- W (polycrystal, commercially pure, 298 K): Poisson's ratio (experimental) 0.28
- Y2O3 (293 K): Poisson's ratio (experimental) 0.295
- Nb (bcc): Poisson's ratio (experimental) 0.399
- Al (Fm-3m, fcc): Poisson's ratio (experimental) 0.345
- ZnO: Poisson's ratio (experimental) 0.34
- Al6Si2O13 (mullite, 298 K): Poisson's ratio (experimental) 0.24
- K (Im-3m, bcc, from stiffness constants, along [100]): Poisson's ratio (experimental) 0.44
- Pt0.798Ir0.202 (298 K): Poisson's ratio (experimental) 0.368
- Ti (293 K): Poisson's ratio (experimental) 0.321
- Si (along [110]): Poisson's ratio (experimental) 0.064
- Rb: Poisson's ratio (experimental) 0.29
- ZnS: Poisson's ratio (experimental) 0.27